Experimental results

## Na2Co(CNS)4(H2O)8 (at 589 nm, julienite, in the basal plane)
Experimental results
refractive index: 1.556

## CaSiO3 (P-1, at 589 nm, wollastonite, middle principal value)
Experimental results
refractive index: 1.632

## Al2O3 (R-3c, at 667.8 nm, ruby, ruby, 0.05 wt% Cr, along c, 295 K)
Experimental results
refractive index: 1.7564

## C (Fd-3m, diamond, visible light)
Experimental results
refractive index: 2.42

## Tl2SeO4 (at 589 nm, orthorhombic, least principal value)
Experimental results
refractive index: 1.949

## Mn5Al2Si3O10(OH)8 (at 589 nm, pennantite)
Experimental results
refractive index: 1.667

## NH4NO3 (Pmmn, at 589 nm, orthorhombic, G0_11, greatest principal value)
Experimental results
refractive index: 1.635

## MgCe(NO3)6(H2O)8 (at 589 nm, least principal value)
Experimental results
refractive index: 1.573

## NaSbO3 (R-3, at 589 nm, brizziite, in the basal plane)
Experimental results
refractive index: 1.84

## CsClO4 (at 589 nm, orthorhombic, least principal value, 298 K)
Experimental results
refractive index: 1.4752

## BeO (film, at 193 nm)
Experimental results
refractive index: 1.82

## SrCO3 (at 589 nm, strontianite, least principal value)
Experimental results
refractive index: 1.52

## KAlSi3O8 (at 589 nm, orthoclase, least principal value)
Experimental results
refractive index: 1.5187

## NaCa2Mg5Si7BO22F2 (at 589 nm, fluor-boron-edenite, monoclinic amphibole, greatest principal value)
Experimental results
refractive index: 1.605

## Gd2O3 (at 589 nm, B-type, only one index listed)
Experimental results
refractive index: 2.04

## UO2CO3(H2O) (at 589 nm, greatest principal value)
Experimental results
refractive index: 1.612

## Mg7F2Si3O12 (at 589 nm, greatest principal value)
Experimental results
refractive index: 1.63

## Ag (at 1550 nm)
Experimental results
refractive index: 0.45

## NaCl (at 5000 nm)
Experimental results
refractive index: 1.52

## Ge (Cu-doped, infrared 2-28 um, rounded value)
Experimental results
refractive index: 4

## Al2O3 (R-3c, at 589 nm, corundum, approximate average for gem material)
Experimental results
refractive index: 1.77

## BaMgF4 (least principal value)
Experimental results
refractive index: 1.4436

## Nb2O5 (film, sputtered film, middle of transparent range)
Experimental results
refractive index: 2.2

## SmCl3(H2O)6 (at 589 nm, least principal value)
Experimental results
refractive index: 1.564